Laboratory data

Researchers measured Ca3Al2(OH)12 (at 589 nm, hydrogrossularite) and found that its refractive index is 1.604.

When MnSe (extrapolated to infinite wavelength) is measured, the refractive index is 2.83.

When CaY(CO3)2F (at 589 nm, synchysite-(Y), in the basal plane) is measured, the refractive index is 1.65.

Researchers measured ZnSe (polycrystal, at 10200 nm, CVD) and found that its refractive index is 2.4053.

When In0.47Ga0.53As is measured, the refractive index is 3.56.

When NH4B5O6(OH)4 (P21/c, at 589 nm, larderellite, approximate, middle principal value) is measured, the refractive index is 1.52.

Researchers measured CaCO3 (R-3c, at 1946 nm, calcite, in the basal plane) and found that its refractive index is 1.626.

Researchers measured TiO2 (film, at 650 nm, substrate at 350 C) and found that its refractive index is 2.45.

Researchers measured NaAl3(PO4)2(OH)4 (at 589 nm, brazilianite, greatest principal value) and found that its refractive index is 1.623.

Researchers measured GaP (at 1150 nm, zincblende) and found that its refractive index is 3.11.

Researchers measured Fe2(PO4)(SO4)(OH)(H2O)5 (at 589 nm, diadochite (destinezite), least principal value) and found that its refractive index is 1.615.

When SiO2 (at 1000 nm, quartz, wavelength approximate) is measured, the refractive index is 1.54.

When LiNbO3 (at 632.8 nm, 3m, along c) is measured, the refractive index is 2.187.

When K2PtCl4 (least principal value) is measured, the refractive index is 1.552.

When Ca(H2PO4)2(H2O) (at 589 nm, triclinic, least principal value) is measured, the refractive index is 1.496.

Researchers measured CdS (at 1100 nm, birefringent) and found that its refractive index is 2.3.